Reported measurements

Ba0.60Sr1.40FeMoO6 | experimental | Curie temperature 410 K
Li0.05Ni0.9Fe2.05O4 (polycrystal) | experimental | Curie temperature 880 K